- Ag2TeO3: melting point (measured) 450 °C
- SnCl2: melting point (measured) 253 °C
- Te (trigonal, approximate): melting point (measured) 450 °C
- H2SO4(H2O)6: melting point (measured) -54 °C
- Sr4B14O25 (incongruent): melting point (measured) 1012 °C
- Nb3Sn (Pm-3n, A15): melting point (measured) 2134 °C
- Cd (hcp): melting point (measured) 321.07 °C
- AgF2 (α): melting point (measured) 690 °C
- YCl3: melting point (measured) 700 °C
- EuCl3 (in nitrogen, closed tube): melting point (measured) 623 °C
- GaSb (cubic): melting point (measured) 703 °C
- Na3PO4(H2O)10: melting point (measured) 100 °C
- Fe2B: melting point (measured) 1371 °C
- YbB6 (cubic): melting point (measured) 2370 °C
- Ce3S4 (cubic): melting point (measured) 2050 °C
- Sm2Si2O7: melting point (measured) 1775 °C
- Zn3Cu (incongruent): melting point (measured) 594 °C
- (SiH3)3N: melting point (measured) -105.7 °C
- BeO (hexagonal): melting point (measured) 2578 °C
- Pu2S3 (approximate): melting point (measured) 1720 °C
- HCl(H2O)3 (solid): melting point (measured) -24.9 °C
- LaAl4 (β, incongruent): melting point (measured) 1222 °C
- Al2O3 (hexagonal): melting point (measured) 2054 °C
- Bi2O3 (approximate): melting point (measured) 817 °C
- Y3Al5O12 (garnet, Nd-doped): melting point (measured) 1970 °C
- AuMg2: melting point (measured) 788 °C
- VF3 (approximate): melting point (measured) 1400 °C
- Mg2Ge: melting point (measured) 1115 °C
- Pt (polycrystal, interconnect wire): melting point (measured) 1769 °C
- Pb2SnSb2S6 (orthorhombic, congruent): melting point (measured) 677 °C
- KBe2F5: melting point (measured) 353 °C
- Re2Te5: melting point (measured) 935 °C